Measured properties

Task: give the experimental result for Pt (enthalpy of formation of monatomic gas at 298 K, 298 K).
Answer: cohesive energy 565.7 kJ/mol

Task: give the experimental result for B (atomization enthalpy at 298 K, 298 K).
Answer: cohesive energy 563 kJ/mol

Task: give the experimental result for Tb (atomisation enthalpy).
Answer: cohesive energy 388.7 kJ/mol

Q: What cohesive energy has been measured for Pr (enthalpy of sublimation at 298 K, 298 K)?
A: 356.9 kJ/mol.